Reported measurements

By experiment, one obtains for Si ((111) face, interface defect, acceptor transition (0/-), peak of interface-state distribution, for Pb center (trivalent Si dangling bond at Si-SiO2 interface)) a defect level below the conduction band of 0.25 eV.

By experiment, one obtains for SiC (R3m, 15R, donor, shallow h site, for N) a defect level below the conduction band of 0.047 eV.

Measurements on GaAs (upper, near-midgap donor level of double donor, for As antisite (As on Ga site)) yield a defect level below the conduction band of 0.7 eV.

By experiment, one obtains for CdTe (zinc blende, donor, Cl on Te site, charge state +, for Cl) a defect level below the conduction band of 0.014 eV.